composition & method & heat capacity [J/(mol K)] \\
\hline
Rh (mean over the temperature range, 283 to 370 K) & experiment & 25 \\
V2B3 (298 K) & experiment & 83 \\